Measured properties

- Mg2Si (cubic, indirect): band gap (lab-measured) 0.78 eV
- CsBa2GeS4Cl (monoclinic): band gap (lab-measured) 3.33 eV
- C (Fd-3m, diamond, extrapolated to 0 K, optical measurements, 0 K): band gap (lab-measured) 5.3 eV
- AgGaS2 (I-42d, chalcopyrite, direct, 298 K): band gap (lab-measured) 2.64 eV
- KCl (crystal band edge): band gap (lab-measured) 8.7 eV
- Bi2S3 (approximate): band gap (lab-measured) 1.3 eV
- CdSe (film, electrodeposited n-type film, photocurrent spectroscopy): band gap (lab-measured) 1.8 eV
- CdSnP2 (reflectance spectra, 300 K): band gap (lab-measured) 1.16 eV
- ZnO (direct, lowest critical point energy E0A, spectroscopic ellipsometry): band gap (lab-measured) 3.45 eV
- OsP2 (Pnnm, C18): band gap (lab-measured) 1.2 eV
- PbTe (Fm-3m, rocksalt, direct, 77 K): band gap (lab-measured) 0.22 eV
- ZnS (film, electrodeposited, photocurrent spectrum): band gap (lab-measured) 3.6 eV
- GaN (P63mc, wurtzite, direct, 300 K): band gap (lab-measured) 3.44 eV
- ZnSe (P63mc, wurtzite, 300 K): band gap (lab-measured) 2.83 eV
- SrTiO3 (perovskite, Nb-doped, n-type, approximate): band gap (lab-measured) 3.2 eV
- AgInS2 (I-42d, chalcopyrite, 298 K): band gap (lab-measured) 2.0 eV
- Cu2O (p-type): band gap (lab-measured) 2.1 eV
- BiOI: band gap (lab-measured) 1.77 eV
- HfSe2 (P-3m1, film, 1T, approximate, about 15 nm thick MBE film, STS): band gap (lab-measured) 1.1 eV
- GaSe (hexagonal layered, direct): band gap (lab-measured) 2.03 eV
- GaAs (film, absorption edge of solar sub-cell junction, external quantum efficiency, 353 K): band gap (lab-measured) 1.37 eV
- TiO2: band gap (lab-measured) 3.2 eV
- GaP (indirect, conduction band minimum at X): band gap (lab-measured) 2.26 eV
- LiInS2 (298 K): band gap (lab-measured) 3.56 eV